Ir | experimental | unit cell a = 3.84 Å
KCe(WO4)2 (I41/a, H0_4 type) | experimental | unit cell a = 5.4 Å, c = 11.96 Å